Measured properties

Cu (fcc, approximate, temperature dependent) by measurement -> Debye temperature 310 K
Mo (fitted to heat capacity near half the Dulong-Petit value, calorimetric) by measurement -> Debye temperature 380 K
KBr (near absolute zero) by measurement -> Debye temperature 174 K
InSb by measurement -> Debye temperature 207 K
Tm (low-temperature value) by measurement -> Debye temperature 200 K
V3.15Si (calorimetric) by measurement -> Debye temperature 316 K
Cu (Debye curve fitted at T near the Debye temperature, calorimetric) by measurement -> Debye temperature 315 K
C8Cs (calorimetric) by measurement -> Debye temperature 342.1 K
Al2O3 (approximate) by measurement -> Debye temperature 923 K
Nb3Sn (Pm-3n, A15, from above Tc) by measurement -> Debye temperature 270 K
Cd (from about half the Debye temperature up to it, calorimetric) by measurement -> Debye temperature 165 K
Cr (fitted to heat capacity near half the Dulong-Petit value, calorimetric) by measurement -> Debye temperature 460 K